Experimental results

## Ni (at 0 or 20 C, 293 K)
Lab-measured results
thermal conductivity: 84 W/(m K)

## TiO2 (P42/mnm, rutile, along a, 366 K)
Lab-measured results
thermal conductivity: 5.54 W/(m K)

## Fe2O3 (hematite, 295 K)
Lab-measured results
thermal conductivity: 11.23 W/(m K)

## SiO2 (α-quartz, in the basal plane, 273 K)
Lab-measured results
thermal conductivity: 6.82 W/(m K)

## Mo (1111 K)
Lab-measured results
thermal conductivity: 104 W/(m K)

## Fe3O4 (film, 300 nm thick film, through-thickness, size-reduced)
Lab-measured results
thermal conductivity: 1.85 W/(m K)

## AlN (ceramic, hot pressed without additives, near theoretical density)
Lab-measured results
thermal conductivity: 80 W/(m K)

## MoS2 (few-layer, in the basal plane, 298 K)
Lab-measured results
thermal conductivity: 52 W/(m K)

## LiLuF4 (along a, 101 K)
Lab-measured results
thermal conductivity: 23.6 W/(m K)

## Zn (commercial zinc, about 0.1% Pb)
Lab-measured results
thermal conductivity: 111 W/(m K)

## Mo (polycrystal, 200 K)
Lab-measured results
thermal conductivity: 148 W/(m K)

## Au (solid at the melting point)
Lab-measured results
thermal conductivity: 247 W/(m K)

## HfO2 (298 K)
Lab-measured results
thermal conductivity: 1.1 W/(m K)

## SiC (ceramic, 298 K)
Lab-measured results
thermal conductivity: 80 W/(m K)

## Mg0.98Fe0.02SiO3 (enstatite, natural, 298 K)
Lab-measured results
thermal conductivity: 4.39 W/(m K)

## Bi0.5Sb1.5Te3 (film, p-type, optimized annealed film, 293 K)
Lab-measured results
thermal conductivity: 1.08 W/(m K)

## Zn (573 K)
Lab-measured results
thermal conductivity: 98.3 W/(m K)

## TiC (Fm-3m, NaCl type, 298 K)
Lab-measured results
thermal conductivity: 16.7 W/(m K)

## Sb (solid at its melting point)
Lab-measured results
thermal conductivity: 17 W/(m K)

## Cu (Fm-3m, fcc, annealed)
Lab-measured results
thermal conductivity: 391 W/(m K)

## Ag6.5Sb6.5Ge37Te50 (rhombohedral, 300 K)
Lab-measured results
thermal conductivity: 1.9 W/(m K)

## Sb2Te3 (film, 250 nm thick MBE film, no Te nanoparticles, 298 K)
Lab-measured results
thermal conductivity: 0.42 W/(m K)

## U (orthorhombic)
Lab-measured results
thermal conductivity: 29.7 W/(m K)

## SiO2 (α-quartz, in the basal plane)
Lab-measured results
thermal conductivity: 6.5 W/(m K)

## Sr5(PO4)3F (Yb-doped laser crystal)
Lab-measured results
thermal conductivity: 2 W/(m K)

## HgCl2 (sample pressed at 8000 atm, 273 K)
Lab-measured results
thermal conductivity: 1.3 W/(m K)

## TiB2 (1273 K)
Lab-measured results
thermal conductivity: 76 W/(m K)

## SrHfO3 (polycrystal, orthorhombic perovskite, corrected to full density, 864 K)
Lab-measured results
thermal conductivity: 2.58 W/(m K)

## AlN (bulk grown by modified HVPE, dislocation density below 10^3 cm-2, 298 K)
Lab-measured results
thermal conductivity: 295 W/(m K)

## Fe0.66Ni0.34 (573 K)
Lab-measured results
thermal conductivity: 13 W/(m K)

## BeO (ceramic, 99.5% beryllia, about 95% dense, 773 K)
Lab-measured results
thermal conductivity: 55 W/(m K)

## BN (polycrystal, CVD, perpendicular to layers, along c)
Lab-measured results
thermal conductivity: 1.3 W/(m K)